{"formula": "Ti (sublimation enthalpy at 25 C, 298 K)", "source": "experimental", "cohesive energy [kcal/mol]": 112}
{"formula": "Ca (enthalpy of atomisation at 298 K, 298 K)", "source": "experimental", "cohesive energy [kcal/mol]": 46}
{"formula": "HgI2 (298 K)", "source": "experimental", "cohesive energy [kcal/mol]": 91}
{"formula": "Ba (at 298.15 K or melting point, whichever is lower)", "source": "experimental", "cohesive energy [kcal/mol]": 43}
{"formula": "NiO", "source": "experimental", "cohesive energy [kcal/mol]": 219}
{"formula": "C (graphite or diamond, to monatomic vapour, 298 K)", "source": "experimental", "cohesive energy [kcal/mol]": 170}
{"formula": "PbI2", "source": "experimental", "cohesive energy [kcal/mol]": 140}
{"formula": "Mg (atomisation enthalpy at 300 K, 300 K)", "source": "experimental", "cohesive energy [kcal/mol]": 36}
{"formula": "Li (enthalpy of atomisation at 0 K, 0 K)", "source": "experimental", "cohesive energy [kcal/mol]": 38}
{"formula": "Cu (heat of sublimation)", "source": "experimental", "cohesive energy [kcal/mol]": 81}
{"formula": "RbI (Fm-3m, rock-salt)", "source": "experimental", "cohesive energy [kcal/mol]": 124}
{"formula": "Pt (enthalpy of atomisation at 298 K, 298 K)", "source": "experimental", "cohesive energy [kcal/mol]": 135}
{"formula": "Zn (sublimation enthalpy at 298 K, 298 K)", "source": "experimental", "cohesive energy [kcal/mol]": 31}
{"formula": "S (orthorhombic, heat of sublimation)", "source": "experimental", "cohesive energy [kcal/mol]": 66}
{"formula": "Y (enthalpy of atomisation at 298 K, 298 K)", "source": "experimental", "cohesive energy [kcal/mol]": 102}
{"formula": "Ne (solid, heat of atomization of the solid at its melting point)", "source": "experimental", "cohesive energy [kcal/mol]": 0.5}
{"formula": "Cs (atomisation enthalpy at 300 K, 300 K)", "source": "experimental", "cohesive energy [kcal/mol]": 19}
{"formula": "La (heat of sublimation at 25 C, 298 K)", "source": "experimental", "cohesive energy [kcal/mol]": 100}
{"formula": "Li (Im-3m, bcc)", "source": "experimental", "cohesive energy [kcal/mol]": 38}